[measured] NH4CaAsO4(H2O)6 (monoclinic, 288 K): density = 1.905 g/cm³
[measured] Fe5TaB2: density = 10.3 g/cm³
[measured] V2PC: density = 5.38 g/cm³
[measured] SrCdSnS4 (orthorhombic, calculated from X-ray cell): density = 4.128 g/cm³
[measured] Pb3O4 (powder): density = 9.05 g/cm³
[measured] FeWO4 (P2/c, ferberite, natural mineral, specific gravity): density = 7.5 g/cm³
[measured] Cr3P (tetragonal): density = 6.1 g/cm³
[measured] MgO (ceramic, dense, fine-grained): density = 3.55 g/cm³
[measured] Al3Ni2: density = 4.9 g/cm³
[measured] Tl2CO3: density = 7.1 g/cm³
[measured] YCa4O(BO3)3: density = 3.269 g/cm³
[measured] FeS2 (pyrite, specific gravity, natural mineral, 298 K): density = 5.018 g/cm³
[measured] TiS3: density = 3.25 g/cm³
[measured] RbBr (298 K): density = 3.351 g/cm³
[measured] PtBr3: density = 6.504 g/cm³
[measured] Sc (α, 273 K): density = 2.989 g/cm³
[measured] K2LaI5 (Ce-doped): density = 4.4 g/cm³
[measured] Nb3Br8 (R-3m, β): density = 5.404 g/cm³
[measured] Ba2Si3O8 (orthorhombic): density = 3.93 g/cm³
[measured] CaSO4(H2O)2 (gypsum, specific gravity of mineral): density = 2.32 g/cm³
[measured] Ag3.99Ba6Sn4.00S16 (cubic): density = 4.678 g/cm³
[measured] MnO (cubic, 298 K): density = 5.37 g/cm³
[measured] Ag3.4Hg2.3GeSe6 (δ, cubic): density = 7.5 g/cm³
[measured] La0.3Sr2.7CoFeO6.378 (I4/mmm, powder, Ruddlesden-Popper n=2, from lattice constants, pO2 = 0.1 atm, 967 K): density = 5.265 g/cm³
[measured] Ni0.49Fe0.51: density = 8.2 g/cm³
[measured] Ca6Al2(SO4)3(OH)12(H2O)24 (P63/mmc, ettringite, X-ray density from cell): density = 1.79 g/cm³
[measured] MgSe (cubic): density = 4.21 g/cm³
[measured] Cu2MnAl (β, ordered Heusler, calculated from X-ray structure): density = 6.6 g/cm³
[measured] Be(OH)2: density = 1.91 g/cm³
[measured] Ag3AsS3 (trigonal): density = 5.57 g/cm³
[measured] Ho3Al2: density = 7.232 g/cm³
[measured] PbMnTeO6 (kuranakhite, orthorhombic): density = 6.72 g/cm³